Experimental results

When Dy0.50Er0.50NiAl is measured, the Curie temperature is 25 K.
When YCo4B is measured, the Curie temperature is 380 K.
When SrCoO3 (perovskite) is measured, the Curie temperature is 280 K.
Researchers measured Gd5Si2.06Ge1.94 and found that its Curie temperature is 306 K.
Researchers measured Pr0.5Ca0.5Mn0.9Cr0.1O3 (perovskite) and found that its Curie temperature is 125 K.
Researchers measured Ba6Eu2Al8Si36 (type I clathrate) and found that its Curie temperature is 32 K.
When FeMnO3 (approximate) is measured, the Curie temperature is 40 K.
When La0.68Y0.07Ba0.25MnO3 (polycrystal, annealed in oxygen) is measured, the Curie temperature is 342 K.